Reported measurements

Experiment gives SiO2 (α-quartz, longer of two Si-O distances, for Si-O) a bond length of 1.617 Å.

Experiments find that LiRhF6 (for Rh-F) has a bond length of 1.854 Å.

Experiments find that Mg3Si4O10(OH)2 (P-1, talc, mean of four, Si1 site, for Si-O) has a bond length of 1.623 Å.

Experiments find that IrSb3 (Im-3, skutterudite, shorter edge of pnicogen ring, for Sb-Sb) has a bond length of 2.843 Å.

Experiment gives AgSbS2 (miargyrite, shortest bond, second Sb site, for Sb-S) a bond length of 2.48 Å.

Experiments find that Ca2P2O7 (P21/c, α, to bridging oxygen of diphosphate, for P-O, 298 K) has a bond length of 1.62 Å.

Experiments find that CaMgSi2O6 (C2/c, diopside, to O2 site, for Si-O) has a bond length of 1.591 Å.

Experiment gives (TaSe4)2I (I422, tetragonal, for Ta-Ta, along c) a bond length of 3.206 Å.

Experiments find that CaCu5 (P6/mmm, CaCu5 type, 6 Cu in same plane as Ca, for Ca-Cu) has a bond length of 2.94 Å.

Experiments find that InP (F-43m, zinc blende, for In-P) has a bond length of 2.541 Å.

Experiments find that NaCaAlF6(H2O) (thomsenolite, average over AlF6 octahedron, for Al-F) has a bond length of 1.801 Å.

Experiment gives Cs4(HNPO2)4(H2O)6 (mean P-O length, for P-O) a bond length of 1.498 Å.

Experiment gives Au6Hg5 (P63/mcm, hexagonal, for Au-Au) a bond length of 2.797 Å.

Experiment gives S3N2O2 (central S to N, within molecule, for S-N) a bond length of 1.69 Å.

Experiments find that CsI3 (longer bond of asymmetric I3- anion, for I-I) has a bond length of 3.03 Å.

Experiments find that NH4Cl (Fm-3m, NaCl type (B1), for N-Cl) has a bond length of 3.3 Å.

Experiment gives K3B3O6 (R-3c, K-O(1), two bonds, for K-O) a bond length of 2.835 Å.

Experiment gives Hg (rhombohedral, measured below 0 C, for Hg-Hg) a bond length of 2.993 Å.

Experiments find that B2O3 (P31, trigonal B2O3 I, shortest of six B-O distances, for B-O) has a bond length of 1.336 Å.

Experiment gives Cs2Pt(CN)4(H2O)1 (P61, intra-chain Pt-Pt stacking distance, for Pt-Pt) a bond length of 3.543 Å.

Experiment gives BaSe3 (P-421m, powder, BaS3 type, for Se-Se) a bond length of 2.35 Å.

Experiment gives CsMnF4 (long equatorial bond, Jahn-Teller elongated, for Mn-F, 24.3 K) a bond length of 2.095 Å.

Experiment gives Eu (cI2, for Eu-Eu, 298 K) a bond length of 3.969 Å.

Experiments find that TaS3 (monoclinic, longest of three S-S pair distances, for S-S) has a bond length of 2.835 Å.